Measured properties

## TiB2 (hot hardness, 1173 K)
Measured results
not stated hardness: 7 GPa